By experiment, one obtains for ZnO (P63mc, wurtzite, converse effect, printed in pm/V) a piezoelectric coefficient d33 of 12.4 pC/N. Measurements on ZnO (Li-doped, high resistivity, 800 C annealed) yield a piezoelectric coefficient d33 of 11.67 pC/N. By experiment, one obtains for Ba3(B3O6)2 (β, 293 K) a piezoelectric coefficient d33 of 3.4 pC/N. By experiment, one obtains for Pb(Zn0.3017Nb0.6033Ti0.095)O3 (poled along the measured direction, at morphotropic phase boundary, along [111]) a piezoelectric coefficient d33 of 600 pC/N. By experiment, one obtains for CdS a piezoelectric coefficient d33 of 10.3 pC/N. By experiment, one obtains for Ba0.91Ca0.09Sn0.084Ti0.916O3 (ceramic, poled, BTS-30BCT composition, 298 K) a piezoelectric coefficient d33 of 530 pC/N. Measurements on K0.5Bi4.5Ti4O15 (ceramic, Aurivillius, about 95% dense) yield a piezoelectric coefficient d33 of 21.2 pC/N. Measurements on Ba0.85Ca0.15Ti0.9Zr0.1O3 (ceramic, R-T phase boundary, 298 K) yield a piezoelectric coefficient d33 of 620 pC/N.